PbO (mean over range, 273 to 373 K) by measurement -> heat capacity 51.4 J/(mol K)
Ti (298 K) by measurement -> heat capacity 25.23 J/(mol K)
BN (298 K) by measurement -> heat capacity 19.71 J/(mol K)
As (mean over range, 273 to 373 K) by measurement -> heat capacity 25.5 J/(mol K)
GdNi5 (298.15 K) by measurement -> heat capacity 150.4 J/(mol K)
AgCl (face centered cubic) by measurement -> heat capacity 50.8 J/(mol K)
SiC (ceramic, 1% BeO added, 300 K) by measurement -> heat capacity 27 J/(mol K)
FeOCl (298 K) by measurement -> heat capacity 77 J/(mol K)
Li (Im-3m, bcc, 298 K) by measurement -> heat capacity 24.6 J/(mol K)
NaBH4 (298 K) by measurement -> heat capacity 86.9 J/(mol K)
K2Cr2O7 (298 K) by measurement -> heat capacity 219.24 J/(mol K)
S (monoclinic, 298 K) by measurement -> heat capacity 24.7 J/(mol K)
BaCl2 (273 K) by measurement -> heat capacity 74.4 J/(mol K)
SnO2 (cassiterite) by measurement -> heat capacity 57 J/(mol K)
GeSe2 (298.15 K) by measurement -> heat capacity 71.7 J/(mol K)
Pb2SiO4 (298 K) by measurement -> heat capacity 137.2 J/(mol K)